Task: give the experimental result for SbBr2.1Cl0.9 (solid solution, melting minimum).
Answer: melting point 54 °C

Task: give the experimental result for TlNO3.
Answer: melting point 206 °C

Q: What melting point has been measured for Ba2MgCl6 (incongruent)?
A: 600 °C.

Task: give the experimental result for SrSO4 (Pnma, celestite).
Answer: melting point 1600 °C